Values from experiment

- Cu20Pb21Cl42(OH)40 (I4/mmm, cumengeite, calculated from X-ray cell): density (measured) 4.7 g/cm³
- InAs (763 K): density (measured) 5.5 g/cm³
- Mg3(AsO4)2(H2O)8 (hoernesite): density (measured) 2.6 g/cm³
- Dy2O3 (body-centred cubic): density (measured) 8.2 g/cm³